- YFe2 (Fd-3m, C15 Laves, for Fe-Y): bond length (measured) 3.04 Å
- Cs2Pt2(NO2)2(NH3)2Br6 (Pnma, shorter of two listed distances, for Pt-Br): bond length (measured) 2.443 Å
- CdS (P63mc, wurtzite, single apical bond, for Cd-S): bond length (measured) 2.532 Å
- CuS (F-43m, film, zincblende, for Cu-S): bond length (measured) 2.33 Å
- Na0.776K0.024Ba0.2Nb0.72Sb0.08Ti0.2O3 (ceramic, cubic, for Na-O): bond length (measured) 2.7852 Å
- Ca2UO5 (P21/c, monoclinic, shortest U-O bond, at U(2), for U-O): bond length (measured) 1.953 Å
- NaNO3 (R-3c, calcite structure, for Na-O): bond length (measured) 2.4 Å
- (NH4)2SbBr6 (Sb(V) site, for Sb-Br): bond length (measured) 2.564 Å
- K2NbF7 (average, for Nb-F): bond length (measured) 1.97 Å
- Ni3P (I-4, shortest, for Ni-Ni): bond length (measured) 2.43 Å
- Nb (bcc, for Nb-Nb): bond length (measured) 2.86 Å
- CuSO4(H2O)5 (water H2O(5), second H, for O-H): bond length (measured) 0.96 Å
- ScB12 (Fm-3m, UB12 type, for B-B): bond length (measured) 1.705 Å
- Ba5Sb4 (Pnma, Gd5Si4 type, within Sb2 pairs, for Sb-Sb): bond length (measured) 2.89 Å
- Sr(HSO4)2(H2SO4) (mean S-O (not S-OH) in H2SO4 groups, for S-O): bond length (measured) 1.425 Å
- La0.7Ba0.2Na0.1MnO3 (powder, rhombohedral, for Mn-O, 298 K): bond length (measured) 1.968 Å
- (NH4)2Cu(SO4)2(H2O)6 (Tutton salt, Cu-O(8), intermediate bond, for Cu-O, 123 K): bond length (measured) 2.012 Å
- PbBi2S4 (galenobismuthite, shortest, seven-coordinated Bi site, for Bi-S): bond length (measured) 2.76 Å
- P (Cmce, orthorhombic black, longer of two bond lengths, for P-P): bond length (measured) 2.244 Å
- MnZn2(OH)2SiO4 (hodgkinsonite, to hydroxyl, shortest in octahedron, for Mn-O): bond length (measured) 2.179 Å
- NaTbO2 (I41/amd, α-LiFeO2 type, shorter of two distances, for Tb-O): bond length (measured) 2.3 Å
- Li0.25Nd0.75Mg0.25Ti0.75O3 (Pnma, ceramic, orthorhombic perovskite, shortest, site shared by Mg and Ti, for Ti-O): bond length (measured) 1.979 Å
- BaTiF6 (R-3m, BaSiF6 type, for Ti-F): bond length (measured) 1.85 Å
- NaCa2Al5Si5O20(H2O)6 (Pnna, thomsonite, mean over tetrahedron, Al2 site, for Al-O): bond length (measured) 1.743 Å
- NbS2 (CdX2 type (layered), for Nb-S): bond length (measured) 2.474 Å
- Fe2TiO5 (pseudobrookite, shortest of several Ti-O distances, for Ti-O): bond length (measured) 1.91 Å
- Re3As7 (Im-3m, Ir3Ge7 type, to As(2) site, for Re-As): bond length (measured) 2.559 Å
- ZrW2O8 (P213, W2 site, oxygen bridging to Zr, for W-O, 298 K): bond length (measured) 1.783 Å
- Cs2Pt(CN)4(FHF)0.23 (body-centered tetragonal, Pt-Pt chain spacing, c/2, for Pt-Pt, along c): bond length (measured) 2.87 Å
- NiCl2(H2O)6 (for Ni-O): bond length (measured) 2.1 Å
- K2PdCl4 (P4/mmm, for Pd-Cl): bond length (measured) 2.313 Å
- (PNCl2)4 (P42/n, metastable tetragonal, Cl1 site, for P-Cl): bond length (measured) 1.985 Å